Experiments find that (NH4)2MnF5 (at 620 nm, greatest principal value) has a refractive index of 1.493.

Experiment gives InSb (at 10000 nm) a refractive index of 3.938.

Experiments find that AgCl (mean over 0.4-20 um range) has a refractive index of 2.

Experiment gives NH4H2PO4 (at 2000 nm, along c) a refractive index of 1.452.

Experiment gives CdS (at 515 nm, hexagonal 6mm, in the basal plane) a refractive index of 2.743.

Experiments find that RbCl (at 10000 nm) has a refractive index of 1.465.

Experiments find that NaCaB5O6(OH)6(H2O)5 (P-1, at 589 nm, ulexite, middle principal value) has a refractive index of 1.504.

Experiment gives FeWO4 (P2/c, at 671 nm, ferberite, middle principal value) a refractive index of 2.4.

Experiment gives SbSBr (at 570 nm, along b) a refractive index of 3.13.

Experiment gives Al2O3 (rhombohedral, anisotropic) a refractive index of 1.77.

Experiment gives PbS (at 86.1 nm) a refractive index of 0.627.

Experiment gives SiO2 (amorphous, film, undoped wet thermal oxide on Si, 70-80 nm thick) a refractive index of 1.48.

Experiments find that K2Mg(SO4)2(H2O)6 (at 589 nm, least principal value) has a refractive index of 1.4602.

Experiment gives LiNbO3 (at 529.1 nm, trigonal, in the basal plane) a refractive index of 2.3241.

Experiments find that K2MnF5 (at 589 nm, least principal value) has a refractive index of 1.408.

Experiments find that Bi2TeO5 (Aem2, at 589 nm, smirnite, least principal value) has a refractive index of 2.35.

Experiment gives ZnS (film, average over film preparations) a refractive index of 2.3.

Experiment gives Se (at 4000 nm, trigonal, in the basal plane) a refractive index of 2.744.

Experiment gives LiIO3 (long-wavelength electronic limit n_inf, extrapolated, in the basal plane) a refractive index of 1.846.

Experiments find that Na12Mg7(SO4)13(H2O)15 (at 589 nm, loeweite, along c) has a refractive index of 1.471.

Experiment gives Pb3(CO3)2(OH)2 (powder, pigment, mean index) a refractive index of 2.

Experiments find that Pb5(GeO4)(VO4)2 (at 630 nm, along y) has a refractive index of 2.281.

Experiment gives KFe2(PO4)2(OH)(H2O)2 (at 589 nm, leucophosphite, middle principal value) a refractive index of 1.721.

Experiments find that PbSe (n_infinity, electronic long-wavelength limit) has a refractive index of 4.7.

Experiments find that SiO2 (at 589 nm, quartz, mean refractive index) has a refractive index of 1.55.

Experiments find that KZr2(PO4)3 (at 589 nm, least principal value) has a refractive index of 1.656.

Experiments find that Ca5(PO4)3F (P63/m, at 589 nm, apatite, Nd-doped, along c) has a refractive index of 1.631.

Experiments find that LiB3O5 (at 1064 nm, greatest principal value) has a refractive index of 1.61.

Experiments find that KAlOCO3(H2O) (at 589 nm, middle principal value) has a refractive index of 1.54.

Experiment gives (NH4)3UO2F5 (tetragonal) a refractive index of 1.495.

Experiment gives K3Na8Fe(SO4)6(NO3)2(H2O)6 (at 589 nm, ungemachite, in the basal plane) a refractive index of 1.502.

Experiment gives Ca(IO3)2 (at 589 nm, lautarite, greatest principal value) a refractive index of 1.888.